Laboratory data

According to lab measurements, CdS (slow component, for Zn, 993 to 1273 K) has a diffusion prefactor D0 of 1.27e-09 cm²/s.

According to lab measurements, Th (α, for O, 1273 to 1473 K) has a diffusion prefactor D0 of 130 cm²/s.

According to lab measurements, SiC (α, n-type, for Al, along c, 2003 to 2323 K) has a diffusion prefactor D0 of 1.8 cm²/s.

In the laboratory, SiO2 (amorphous, water vapour as diffusant, for H2O) shows a diffusion prefactor D0 of 1e-06 cm²/s.

In the laboratory, Si (doubly negative defect contribution to intrinsic diffusivity, for P) shows a diffusion prefactor D0 of 44.2 cm²/s.

In the laboratory, K (Im-3m, bcc, for Rb, 273.25 to 333.05 K) shows a diffusion prefactor D0 of 0.09 cm²/s.

According to lab measurements, Sn (for Sn, along c, 455 to 500 K) has a diffusion prefactor D0 of 12.8 cm²/s.

In the laboratory, Zn (P63/mmc, hcp, for Zn, along c, 562 to 691 K) shows a diffusion prefactor D0 of 0.18 cm²/s.

According to lab measurements, Cu (for Ni) has a diffusion prefactor D0 of 1.9 cm²/s.

In the laboratory, Si (intrinsic diffusion, with Q = 3.87 eV, for B) shows a diffusion prefactor D0 of 24 cm²/s.

In the laboratory, Ag0.70Zn0.30 (for Ag) shows a diffusion prefactor D0 of 0.29 cm²/s.

According to lab measurements, Ni (for Au, 973 to 1348 K) has a diffusion prefactor D0 of 0.02 cm²/s.

According to lab measurements, Si (neutral-vacancy component, for P) has a diffusion prefactor D0 of 3.9 cm²/s.

In the laboratory, Ge (diamond, for Ge) shows a diffusion prefactor D0 of 10.8 cm²/s.

According to lab measurements, Ge (for O, 473 K) has a diffusion prefactor D0 of 0.4 cm²/s.

In the laboratory, Nb (for Nb) shows a diffusion prefactor D0 of 1.1 cm²/s.

According to lab measurements, Pb (for Pb, 487 to 568 K) has a diffusion prefactor D0 of 0.9 cm²/s.

In the laboratory, Li (polycrystal, Li-6 tracer, for Li, 308 to 451 K) shows a diffusion prefactor D0 of 0.14 cm²/s.

According to lab measurements, Ge (trace concentration, for Li, 423 to 1124 K) has a diffusion prefactor D0 of 0.0025 cm²/s.

According to lab measurements, Si0.95Ge0.05 (for Si, 1153 to 1523 K) has a diffusion prefactor D0 of 795 cm²/s.

In the laboratory, Ni0.53Sb0.47 (γ, for Ni, in the basal plane, 860 to 1373 K) shows a diffusion prefactor D0 of 0.095 cm²/s.

According to lab measurements, Al (chemical diffusion from 0.5 at.% Si alloy, for Si, 738 to 810 K) has a diffusion prefactor D0 of 0.9 cm²/s.

According to lab measurements, Si (intrinsic doping conditions, for Sb) has a diffusion prefactor D0 of 0.214 cm²/s.

According to lab measurements, NaCl (saturation value, fully associated complexes, for Pb, 621 to 826 K) has a diffusion prefactor D0 of 0.0175 cm²/s.

In the laboratory, AuZn (β', ordered, for Au, 701 to 923 K) shows a diffusion prefactor D0 of 0.33 cm²/s.

In the laboratory, SiO2 (quartz, for Na, along c, 573 to 773 K) shows a diffusion prefactor D0 of 0.0036 cm²/s.

According to lab measurements, Ta (Im-3m, bcc, below 200 K, for H) has a diffusion prefactor D0 of 2e-06 cm²/s.

According to lab measurements, V (bcc, for V, 1823 to 2147 K) has a diffusion prefactor D0 of 26.81 cm²/s.

According to lab measurements, Ni0.97S (for S, along c, 1073 to 1153 K) has a diffusion prefactor D0 of 250 cm²/s.

According to lab measurements, Cu (for W) has a diffusion prefactor D0 of 1.69 cm²/s.

In the laboratory, CdS (slow component, for Ag, 573 to 773 K) shows a diffusion prefactor D0 of 25 cm²/s.

In the laboratory, Si (for Ge) shows a diffusion prefactor D0 of 310 cm²/s.